Reported measurements

formula	static permittivity (experimental)
Ca0.65La0.35Ti0.65Al0.35O3 (ceramic, at microwave frequency)	44
(K0.5Na0.5NbO3)0.995(SrTiO3)0.005 (ceramic, at 10 kHz, 97.1% dense)	448
NaH3(SeO3)2 (deuterated, approximate, at 200 kHz, along a, 273 K)	220
CeO2 (Fm-3m, ceramic, fluorite, microwave frequency, 94% dense, sintered at 1650 C)	24
(Pb0.94Sr0.06)(Ti0.47Zr0.53)O3 (ceramic, poled, perpendicular to poling axis, constant strain)	730
EuTiNbO6 (ceramic, at microwave frequency)	32
LiNbO3 (unclamped, in the basal plane, 298 K)	80
Ta2O5 (film, anodic oxide, dynamic (not steady-state) dielectric constant)	27.6
Ba2MgSi2O7 (ceramic, at microwave frequency)	7
PbZn0.3067Nb0.6133Ti0.08O3 (constant stress (free), along c)	7700
Si3N4 (at 60 Hz)	8.1
PbZr0.52Ti0.48O3 (ceramic, undoped, sintered density 7.49 g/cm3)	989
SrTiO3 (293 K)	310
SiC (6H, from infrared, in the basal plane, 298 K)	9.66
BaTi4O9 (at microwave frequencies)	37
AgCl (Fm-3m, rocksalt)	9.5
PbMg0.2233Nb0.4467Ti0.33O3 (film, constant strain, single-crystal film on MgO, along c)	500
Sr0.75Ba0.25Nb2O6 (tungsten bronze, low frequency, along c)	3400
La2CuO4 (extrapolated to 0 K, approximate)	70
ZnO (ceramic, at 1 MHz)	8.15
Ga2O3	10.2
K2Ni(SO4)2(H2O)6 (second principal value, monoclinic crystal)	6.37
Gd2BaZnO5 (ceramic, at 9.8 GHz)	17.2
NiO (bulk)	11.9
BaTi0.92Ga0.08O2.96 (P63/mmc, ceramic, hexagonal, 6H BaTiO3 type, microwave frequency)	72
BaTiO3 (ceramic, perovskite, unpoled, at 1 kHz, grain size about 1 um, 298 K)	4045
Sm2BaCuO5 (at 9.9 GHz)	16.5
BaTiO3 (amorphous, film, quasi-amorphous polar film, approximate)	33
PbZn0.31Nb0.62Ti0.07O3 (rhombohedral perovskite, constant stress, poled along [001], along [001])	5622
BaTiO3 (tetragonal, single-domain, constant strain (clamped), along c, 298 K)	105
Ga2O3 (C2/m, β, along normal to (001), 298 K)	12.4
K0.5Na0.5NbO3 (ceramic, 298 K)	290